Reported measurements

## Si (Fd-3m, diamond)
Experimental results
elastic constant C11: 167.72 GPa

## ZnSe (298 K)
Experimental results
elastic constant C11: 82.6 GPa

## Lu (P63/mmc, hcp, 198 K)
Experimental results
elastic constant C11: 88.06 GPa

## Ca
Experimental results
elastic constant C11: 27 GPa

## MgO
Experimental results
elastic constant C11: 294 GPa

## (ZrO2)0.8891(Y2O3)0.1109 (cubic, 293 K)
Experimental results
elastic constant C11: 403.5 GPa

## Na0.396K0.005Mg0.537Ca0.550Fe0.072Cr0.022Ti0.007Mn0.001Al0.433Si1.971O6 (omphacite, hydrous, ~710 ppm water, 298 K)
Experimental results
elastic constant C11: 245 GPa

## Mo
Experimental results
elastic constant C11: 441.6 GPa

## RbF
Experimental results
elastic constant C11: 65.5 GPa

## Mg (P63/mmc, hcp)
Experimental results
elastic constant C11: 63.48 GPa

## LiNbO3 (298 K)
Experimental results
elastic constant C11: 202 GPa

## ZnS (P63mc, wurtzite)
Experimental results
elastic constant C11: 131.2 GPa

## EuS (Fm-3m, cubic, 77 K)
Experimental results
elastic constant C11: 131 GPa

## SiO2 (amorphous, quartz glass)
Experimental results
elastic constant C11: 78.5 GPa

## In (bct, 429.7 K)
Experimental results
elastic constant C11: 40.9 GPa

## NaCN (γ)
Experimental results
elastic constant C11: 25.34 GPa